Laboratory data

[experimental] Ba2RhUO6 (P63/mmc, hexagonal BaTiO3 type): unit cell = a = 5.84 Å, c = 14.9 Å